Values from experiment

Fe6O4(OH)8CO3(H2O)3 (mössbauerite, Fe3+ doublet, approximate, for Fe, 78 K) by measurement -> quadrupole splitting 1.1 mm/s
Mn0.9Fe0.1Te2 (Pa-3, powder, pyrite, for Fe, 293 K) by measurement -> quadrupole splitting 1.28 mm/s
Na2Fe0.5Ti1.5(PO4)3 (R-3c, Nasicon, high-spin Fe2+, electrochemically sodiated in carbon-coated electrode, for Fe) by measurement -> quadrupole splitting 2.7 mm/s
RbFeF3 (powder, site I, stress-free, for Fe, 81 K) by measurement -> quadrupole splitting 1.77 mm/s
CsAuI3 (I4/mmm, distorted perovskite, Au(III) site, for Au) by measurement -> quadrupole splitting 1.68 mm/s
SnF4 (for Sn, 77 K) by measurement -> quadrupole splitting 1.8 mm/s
Mg0.13Fe0.87SiO3 (Pbca, orthopyroxene, M1 site, for Fe, 77 K) by measurement -> quadrupole splitting 3.11 mm/s
TmFe4B (2d+2c sites, 2 B neighbours, for Fe, 300 K) by measurement -> quadrupole splitting 0.3 mm/s
CaLaBaCu2.94Fe0.06O7 (P4/mmm, doublet B, Fe at Cu(1) site, fivefold pyramidal oxygen coordination, for Fe, 298 K) by measurement -> quadrupole splitting 1.16 mm/s
FeNb0.8W0.2O4 (Fe3+ doublet, for Fe, 77 K) by measurement -> quadrupole splitting 0.48 mm/s
K0.9Na0.1Al1.7Fe0.2Mg0.1AlSi3O10(OH)2 (mica, octahedral Fe3+, 87% of area, for Fe, 298 K) by measurement -> quadrupole splitting 0.86 mm/s
Ba(Sn(OH)3)2 (for Sn) by measurement -> quadrupole splitting 2.22 mm/s
(Y0.84Sr0.16)Sr2Cu2.77Fe0.01(SO4)0.22O6.12 (Pmmm, polycrystal, species C, quasi-octahedral Cu(2) site, for Fe, 298 K) by measurement -> quadrupole splitting 0.44 mm/s
GdCr6Al6 (I4/mmm, ThMn12 type, for Gd) by measurement -> quadrupole splitting 0.2 mm/s
SrFe4Cr8O19 (4f2 site, paramagnetic, for Fe, 295 K) by measurement -> quadrupole splitting 0.38 mm/s
SrFe11O19 (P63/mmc, powder, magnetoplumbite, 12k site, nominal Fe-deficient composition, for Fe, 298 K) by measurement -> quadrupole splitting 0.41 mm/s
FeSi2 (β (orthorhombic), first of two Fe sites (isomer shift 0.037 mm/s), for Fe, 298 K) by measurement -> quadrupole splitting 0.457 mm/s
Na0.26Ca0.74Al1.74Si2.26O8 (plagioclase, trace Fe2+ at Ca sites, natural sample, for Fe, 295 K) by measurement -> quadrupole splitting 2.63 mm/s
Sr0.85La0.15FeO2.575 (brownmillerite-type, tetrahedral site, magnetically ordered state, for Fe, 298 K) by measurement -> quadrupole splitting 0.15 mm/s
FeZn10 (P63mc, δ, site B, approximate, for Fe, 298 K) by measurement -> quadrupole splitting 0.22 mm/s
Zr3Fe (metastable, unknown structure, site FeII, for Fe, 298 K) by measurement -> quadrupole splitting 0.31 mm/s
Li2.29Ti2.83Fe0.13O7 (Pnma, ramsdellite, octahedral Fe(III), 13% subspectrum, for Fe) by measurement -> quadrupole splitting 1.12 mm/s
NpCl4 (for Np, 4.2 K) by measurement -> quadrupole splitting 4.2 mm/s
FeN0.102 (Fm-3m, austenite, Fe with one nearest N, none in second shell (ordered-model fit), for Fe) by measurement -> quadrupole splitting 0.67 mm/s